Reported measurements

Measurements on Na3AlF6 (at 589 nm, cryolite, monoclinic, middle principal value) yield a refractive index of 1.338.
By experiment, one obtains for Ca5Si6O16(OH)2(H2O)5 (at 589 nm, clinotobermorite, greatest principal value) a refractive index of 1.585.
By experiment, one obtains for FeCr2O4 (at 589 nm, chromite) a refractive index of 2.07.
Measurements on H2Ca5(AsO4)4(H2O)5 (at 589 nm, least principal value) yield a refractive index of 1.613.
Measurements on KClO3 (at 589 nm, monoclinic, least principal value) yield a refractive index of 1.4099.
Measurements on Ir (at 3000 nm) yield a refractive index of 3.33.
Measurements on SiC (at 589 nm, in the basal plane) yield a refractive index of 2.647.
By experiment, one obtains for Al2Si4O10(OH)2 (at 589 nm, pyrophyllite, least principal value) a refractive index of 1.55.
By experiment, one obtains for RbCa(VO3)3(H2O)5 (at 589 nm, orthorhombic, least principal value) a refractive index of 1.725.
Measurements on NaAlSi2O6 (at 589 nm, jadeite, least principal value) yield a refractive index of 1.655.
By experiment, one obtains for CaSO4(H2O)0.5 (C2, at 589 nm, hemihydrate, monoclinic, least principal value) a refractive index of 1.559.
Measurements on ZnSiO3 (amorphous, at 589 nm) yield a refractive index of 1.65.
Measurements on ZnS (mean value) yield a refractive index of 2.2.
By experiment, one obtains for CaBa(CO3)2 (at 589 nm, barytocalcite, natural, minor Sr, middle principal value) a refractive index of 1.68.
By experiment, one obtains for TeO2 (long-wavelength limit, along c) a refractive index of 2.32.
Measurements on HCaAsO4(H2O) (at 589 nm, least principal value) yield a refractive index of 1.59.